| formula | cohesive energy [kJ/mol], measured |
|---|---|
| MgO (not a direct heat of vaporisation) | 1000 |
| Cd (hcp) | 112.1 |